According to lab measurements, TiC (ceramic, liquid metal, from contact angle and surface tension, with Al, 1073 K) has a work of adhesion of 1.3 J/m².
According to lab measurements, C ((100) face, diamond, liquid metal, face roughness Ra 0.010 um, with Au, 1373 K) has a work of adhesion of 0.089 J/m².
According to lab measurements, Al2O3 (R-3c, (0001) face, α, liquid metal, in vacuum, with Ge) has a work of adhesion of 0.42 J/m².
In the laboratory, CeO1.9 ((111) face, solid metal particles, ultrahigh vacuum, with Ag) shows a work of adhesion of 2.3 J/m².
In the laboratory, TiB2 (liquid metal, in argon, with Fe) shows a work of adhesion of 1.6 J/m².
According to lab measurements, C (graphite, liquid alloy, with Ag0.999Ti0.001, 1273 K) has a work of adhesion of 0.99 J/m².
According to lab measurements, Al2O3 (solid metal, with Ni, 748 K) has a work of adhesion of 0.7 J/m².
In the laboratory, Al2O3 (polycrystal, sintered at 450 C in H2, with Cu) shows a work of adhesion of 0.81 J/m².
According to lab measurements, HfB2 (liquid metal, with Ni) has a work of adhesion of 1.4 J/m².
In the laboratory, SiO2 (amorphous, liquid metal with 2 at% Ti, TiO interlayer forms, with Cu0.98Ti0.02, 1423 K) shows a work of adhesion of 2.2 J/m².
According to lab measurements, MgO ((100) face, solid Pd particles annealed at 450 C, using Pd(100) surface energy 1.64 J/m2, with Pd) has a work of adhesion of 0.9 J/m².
In the laboratory, C ((111) face, diamond, liquid metal, polished face, roughness Ra 0.010 um, with Au, 1373 K) shows a work of adhesion of 0.17 J/m².
According to lab measurements, Al2O3 (liquid metal, no Ti added, with Sn, 1423 K) has a work of adhesion of 0.18 J/m².
In the laboratory, SiC (liquid metal, with Sn, 1323 K) shows a work of adhesion of 0.14 J/m².
In the laboratory, C (graphite, liquid metal, with Ti, 2073 K) shows a work of adhesion of 2.9 J/m².
In the laboratory, SiC (ceramic, liquid metal with 0.9 at% Si, reaction-bonded SiC, with Ge, 1293 K) shows a work of adhesion of 0.031 J/m².